The band gap of GeSnS₃ is approximately 2.23 eV. CuSm₃GeS₇ has a 2.29 eV band gap.